composition, source, nanoindentation hardness [GPa]
"TiO2 (film, deposited at 1e-3 mbar O2)", measured, 8.13
"SiC (film, mixed 3C and 4H, pulsed laser deposited on Si(100))", measured, 45
"Hf11Cr11Ti11V11Zr11N45 (Fm-3m, film, NaCl type fcc, deposited at -100 V bias)", measured, 31.2
"Ca10(PO4)6(OH)2 (film, hydroxyapatite, 1.8 um coating on substrate)", measured, 6.21
"Ce0.45Nd0.45Fe3.5Co0.5Sb12 (polycrystal, skutterudite, hot-pressed)", measured, 5.6
"NbN (film, mixed fcc and hcp NbN phases, 298 K)", measured, 29
Cu (deep indents at high load), measured, 0.55
"TiN (film, PVD coating, 2.5 mN maximum load, 298 K)", measured, 40
"Si (N-doped float-zone wafer, rough surface (Ra 103 nm), 5 mN load)", measured, 8.11
"Al12Mg17 (β, precipitate in AZ 61 alloy, 4 mN peak load)", measured, 4.3
Ta (433.3 K), measured, 1.06
"TiN (film, commercial PVD tool coating)", measured, 24
"Ti (polycrystal, foil, initial state)", measured, 3
"CrN (Fm-3m, film, B1 NaCl structure, dc magnetron sputtered, poorly crystalline)", measured, 18.8
"Al2O3 (amorphous, film, 70 nm film on Si, 10 nm depth)", measured, 11.2
"CrN (film, 5.2 um ion-beam-assisted film on high-speed steel, 20 g load)", measured, 23